compound	unit cell (experimental)
Ta2O5 (film, orthorhombic, film grown below 700 C)	a = 5.47 Å, b = 7.65 Å, c = 26.1 Å
Ca (P63/mmc, γ, hcp, 723 K)	a = 3.99 Å, c = 6.53 Å